- PdH: superconducting temperature (experimental) 8.8 K
- AsPd2 (C22, high-temperature phase): superconducting temperature (experimental) 1.7 K
- V3Si (representative value, depends on fabrication): superconducting temperature (experimental) 16 K
- MoC0.67 (Fm-3m, B1, transition midpoint, quenched, sensitive to quench severity): superconducting temperature (experimental) 12 K
- URu2Si2 (I4/mmm, body-centered tetragonal): superconducting temperature (experimental) 1.2 K
- Mo6Se8 (Chevrel phase): superconducting temperature (experimental) 6.4 K
- Hg2Mg (tI6 (MoSi2 type)): superconducting temperature (experimental) 4 K
- LuRuB2 (LuRuB2 type): superconducting temperature (experimental) 10 K
- HoNi2B2C1.3 (polycrystal, approximate): superconducting temperature (experimental) 8 K
- La3Tl (Cu3Au type): superconducting temperature (experimental) 8.9 K
- TlBa2Ca3Cu4O11 (tetragonal Tl-1234): superconducting temperature (experimental) 122 K
- Bi2Sr2Ca2Cu3O10 (2223): superconducting temperature (experimental) 110 K
- Tl2Ba2Ca2Cu3O10: superconducting temperature (experimental) 122 K
- CaTl3 (Pm-3m, L1_2): superconducting temperature (experimental) 2 K
- Hg0.9Mo0.1Ba2CuO4.2 (1201, midpoint, as synthesised): superconducting temperature (experimental) 68 K